Laboratory data

composition	linear thermal expansion coefficient (experimental) [10⁻⁶/K]
PbTe (200 K)	19.6
Ca0.5Sr0.5Zr4P6O24 (298 to 773 K)	1.4
Be2C (Fm-3m, antifluorite, 298 to 1073 K)	10.4
TiB2 (bulk)	9
Nb2Be17 (polycrystal, 300 to 922 K)	13.1
Sm (R-3m, α-Sm type, 298 K)	12.7
LiAlSiO4 (hexagonal, along c, 573 to 1173 K)	-17.6
TiO2 (P42/mnm, rutile, along c, 298 K)	9.94
Bi (R-3m, A7, 273 to 373 K)	13.5
Nb (291 to 873 K)	7.64
Al2O3	8.12
GaP (300 K)	4.65
V (bcc, 296 to 1373 K)	10.87
Gd3Ga5O12 (garnet)	8
Ta2O5 (read from graph, 273 to 673 K)	0.8
LiTaO3 (above the Curie temperature, along c)	5.7
Al2O3 (ceramic, α)	7.1
W2C (298 to 1273 K)	4
Cu (polycrystal, oxygen-free copper, 99.9%, typical wrought, 293 to 473 K)	17.3
Al2TiO5 (298 to 773 K)	8.63
Al2O3 (hexagonal)	7.6
MgO (cubic, along a)	10.5
Y3Al5O12 (cubic)	6.9
Al6Si2O13 (mullite, average coefficient, along c)	5.7
C (powder, graphite, natural graphite, along c, 288 to 1073 K)	28.5
PbTi0.48Zr0.52O3 (along 3, 600 K)	-5
Al2O3	7
Al6Si2O13 (ceramic, mullite, not stated whether mean up to T, 773 K)	4
PbS (200 K)	19.8
Th (373 K)	11.7
ZnO (zincite, along c, 298 K)	2.79
NbC (Fm-3m, NaCl type, 298 to 1773 K)	7.46